Bi2Sr2CaCu2O8 (film, Tc about 85 K, in the basal plane, 100 K) by measurement -> resistivity 240 μΩ cm